Measurements on Ti (relative density, 298 K) yield a density of 4.5 g/cm³.
Measurements on YBa2Cu3O7 (orthorhombic, theoretical density of ideal crystal) yield a density of 6.37 g/cm³.
By experiment, one obtains for NiO (cubic) a density of 6.72 g/cm³.
Measurements on NH4CdCl3 (Pnma, orthorhombic) yield a density of 2.92 g/cm³.